Laboratory data

formula & method & ordered moment [μB] \\
\hline
Lu2Fe14B (8j2 site, for Fe, 77 K) & experiment & 2.9 \\
Mn3Ge (D0_22, composition Mn3.4Ge, site I, for Mn, 298 K) & experiment & 3.4 \\
NpMn2 (Fd-3m, cubic Laves phase (MgCu2 type), for Np) & experiment & 0.3 \\
YBa2Cu3O6 (for Cu) & experiment & 0.64 \\
Er0.9Dy0.1 (basal-plane component of cone, average per rare-earth atom, in the basal plane, 4.2 K) & experiment & 5.1 \\
TbNiSi2 (Cmcm, CeNiSi2 type, for Tb) & experiment & 8.7 \\
Fe2O3 (α, for Fe) & experiment & 4.9 \\
NdMn2O5 (Mn3+ site, helical order, for Mn, 1.5 K) & experiment & 2.9 \\